Reported measurements

formula, source, standard entropy [J/(mol K)]
"MnSe (Fm-3m, α (B1), 298 K)", experimental, 90.8
Ag3TlSe2 (298 K), experimental, 333.9